Reported measurements

composition & method & activation energy of diffusion [kJ/mol] \\
\hline
Cu (for H, 600 to 1100 K) & experiment & 39.5 \\
Al (for Cu, 623 to 903 K) & experiment & 126.4 \\
Mg (P63/mmc, hcp, for Mg, along a, 741 to 908 K) & experiment & 136 \\
Mg (for Zn, 740 to 893 K) & experiment & 119 \\